Ba0.67Sr0.33Nb2O6 (at 1064.2 nm, along c) by measurement -> refractive index 2.21
Al6Si2O13 (at 589 nm, mullite, single value listed for anisotropic crystal) by measurement -> refractive index 1.67